SrF2 (Fm-3m, CaF2 type, 298 K) | experimental | elastic constant C44 31.3 GPa
NaI (Fm-3m, NaCl structure, adiabatic, 4.2 K) | experimental | elastic constant C44 7.81 GPa
Mg2SiO4 (forsterite, 298 K) | experimental | elastic constant C44 65.15 GPa
KCl (150 K) | experimental | elastic constant C44 6.56 GPa
CuBr (F-43m, sphalerite) | experimental | elastic constant C44 14.7 GPa
Ta0.962Re0.038 (Im-3m, bcc, 300 K) | experimental | elastic constant C44 84.3 GPa
Mg (hexagonal, 293 K) | experimental | elastic constant C44 16.4 GPa
NiZr2 (tetragonal, 293 K) | experimental | elastic constant C44 23.99 GPa